| formula | static permittivity, experimental |
|---|---|
| CoGa2O4 (0.2-9.2 GHz) | 9.2 |
| SrTiO3 (film) | 183 |